Measured properties

Researchers measured BCl3 (P63, hexagonal) and found that its melting point is -107 °C.
When RbCdF3 (congruent) is measured, the melting point is 1020 °C.
Researchers measured PbSiO3 and found that its melting point is 766 °C.